Values from experiment

Measurements on S (α-S9, monoclinic, 173 K) yield a monoclinic angle β of 103.2 °.
Measurements on ZrSe3 (ZrSe3 type) yield a monoclinic angle β of 97.5 °.